Measured properties

## Li (78.2 K)
Experimental results
resistivity: 0.93 μΩ cm

## MoB2 (hexagonal)
Experimental results
resistivity: 40 μΩ cm